By experiment, one obtains for HB (B 1s, B-H-B bridging site, hydrogen boride sheets, photon energy 285 eV, for B) a core-level binding energy of 187.67 eV.
By experiment, one obtains for Er (3d3/2, for Er) a core-level binding energy of 1453 eV.
By experiment, one obtains for Sc (2p3/2, relative to Fermi level, for Sc) a core-level binding energy of 398.7 eV.
By experiment, one obtains for I (4p, doublet unresolved, for I) a core-level binding energy of 123 eV.